- TiO2: band gap (lab-measured) 3.4 eV
- (Cs6I0.6Cl0.4)2Cs5(Ga15Ge9Se48) (tetragonal): band gap (lab-measured) 2.8 eV
- Si (amorphous, film, amorphous silicon as used in display transistors): band gap (lab-measured) 1.7 eV
- PbTe (200 K): band gap (lab-measured) 0.3 eV
- CdSe (P63mc, wurtzite, 300 K): band gap (lab-measured) 1.8 eV
- InN (0 K): band gap (lab-measured) 0.7 eV
- TiO2 (bulk): band gap (lab-measured) 3.0 eV
- SnTe (rock salt, direct, 300 K): band gap (lab-measured) 0.2 eV